Laboratory data

Si (no free carriers present, approximate, for Al) | lab-measured | interstitial migration energy 1.2 eV
AgCl (non-colinear interstitialcy mechanism, for Ag) | lab-measured | interstitial migration energy 0.13 eV
Al (single self-interstitial, <100> split configuration, electron-irradiated, for Al) | lab-measured | interstitial migration energy 0.12 eV
Co (P63/mmc, hcp, self-interstitial, stage I after low-temperature irradiation, for Co) | lab-measured | interstitial migration energy 0.14 eV